Table 1. Gap of some solids
Material	Eg (eV)
Cu3TaS4	2.75
TaON (P21/c)	2.4